As measured, Ti (P63/mmc, hcp) is found to have a heat capacity of 26 J/(mol K).
As measured, Tl (293 K) is found to have a heat capacity of 27 J/(mol K).